Experimental results

Si (mid-wave infrared, 298 K) was studied experimentally, and its refractive index equals 3.4.
As measured, LiF (Fm-3m, at 589 nm, NaCl structure, 298 K) is found to have a refractive index of 1.3917.
Gd3Ga5O12 (at 589.3 nm) was studied experimentally, and its refractive index equals 1.9699.
KH2PO4 was studied experimentally, and its refractive index equals 1.51.
As measured, K3Na(SO4)2 (at 589 nm, glaserite, in the basal plane) is found to have a refractive index of 1.493.
As measured, K2Ni(SO4)2(H2O)6 (at 589 nm, monoclinic, greatest principal value) is found to have a refractive index of 1.505.
As measured, NaNO3 (at 589.3 nm, in the basal plane) is found to have a refractive index of 1.584.
Ca1.935Fe0.94Na0.005K0.005Mn0.005Mg0.01Al2.135Ti0.005Si2.985O12(OH) (at 589 nm, epidote, natural, greatest principal value) was studied experimentally, and its refractive index equals 1.776.
As measured, CsCl (at 480.01 nm) is found to have a refractive index of 1.651.
AgI (at 589 nm, iodyrite (α), hexagonal, in the basal plane) was studied experimentally, and its refractive index equals 2.21.
PbSe (at 3000 nm, 298 K) was studied experimentally, and its refractive index equals 4.59.
As measured, SiO2 (amorphous, at 632.8 nm, bulk) is found to have a refractive index of 1.465.
BeO (film, at 550 nm) was studied experimentally, and its refractive index equals 1.72.
Bi0.9La0.1Fe0.98Mg0.02O3 (film, at 780 nm) was studied experimentally, and its refractive index equals 2.52.
As measured, Na2B(OH)4Cl (P4/nmm, at 589 nm, teepleite, in the basal plane) is found to have a refractive index of 1.519.
Ca2Y2Al4(SiO4)4O2(OH)2 (P21/c, at 589 nm, pilawite-(Y), natural mineral, greatest principal value) was studied experimentally, and its refractive index equals 1.779.
As measured, Si (at 800 nm) is found to have a refractive index of 3.671.
CaSiO3 (at 589 nm, wollastonite, natural mineral, about 3% of Ca replaced by Fe, Mn, Mg, Na, middle principal value) was studied experimentally, and its refractive index equals 1.632.
As measured, SnO2 (P42/mnm, at 589 nm, cassiterite, along c) is found to have a refractive index of 2.1.
Al2SiO5 (at 589 nm, kyanite, least principal value) was studied experimentally, and its refractive index equals 1.71.
As measured, LaBGeO5 (at 404.7 nm, undoped, along c, 296 K) is found to have a refractive index of 1.8925.
Li2B4O7 (at 2325.42 nm, in the basal plane, 298 K) was studied experimentally, and its refractive index equals 1.5694.
BaWO4 (at 589 nm, tetragonal, in the basal plane, 298 K) was studied experimentally, and its refractive index equals 1.8426.
As measured, CuAl6(PO4)4(OH)8(H2O)4 (at 589 nm, turquoise, massive, single value) is found to have a refractive index of 1.62.
As measured, LiTaO3 (at 633 nm, along c) is found to have a refractive index of 2.19.
Nb0.5Ti0.5 (at 5000 nm, not annealed) was studied experimentally, and its refractive index equals 9.5.
Y2O3 (at 589 nm, cation coordination 7, mean if anisotropic) was studied experimentally, and its refractive index equals 1.97.
Ca(UO2)4(AsO4)2(OH)4(H2O)6 (at 589 nm, arsenuranylite, orthorhombic mineral) was studied experimentally, and its refractive index equals 1.761.
As measured, NH4UO2PO4(H2O)3 (at 589 nm, uramphite, least principal value) is found to have a refractive index of 1.564.
KNd(SO4)2(H2O) (P21/c, at 488 nm, middle principal value, 298 K) was studied experimentally, and its refractive index equals 1.584.
As measured, Fe(TaO3)2 (at 589 nm, tapiolite) is found to have a refractive index of 2.3.
K5Nd(SO4)4 (at 488 nm, greatest principal value) was studied experimentally, and its refractive index equals 1.59.